Reported measurements

| composition | hyperfine field [kOe], lab-measured |
|---|---|
| Ba2FeReO6 (ordered perovskite, for Fe, 77 K) | 456 |
| CdCr2Se4 (Fd-3m, polycrystal, spinel, isotropic part, for Se, 4.2 K) | 98 |